Values from experiment

Measurements on Al2SiO4F2 (topaz) yield an elastic constant C66 of 130 GPa.
Measurements on Mn2SiO4 (600 K) yield an elastic constant C66 of 53.7 GPa.
By experiment, one obtains for LiNbO3 (R3c, congruent composition) an elastic constant C66 of 72.8 GPa.
By experiment, one obtains for KH2PO4 (tetragonal (-42m)) an elastic constant C66 of 6.3 GPa.
By experiment, one obtains for HgIn2Te4 (I-42m, defect stannite) an elastic constant C66 of 24.1 GPa.
Measurements on NH4H2AsO4 (tetragonal, 298 K) yield an elastic constant C66 of 6.39 GPa.
By experiment, one obtains for ZnSO4(H2O)7 (orthorhombic, 298 K) an elastic constant C66 of 8.3 GPa.
By experiment, one obtains for CaCO3 (R-3c, calcite) an elastic constant C66 of 43.7 GPa.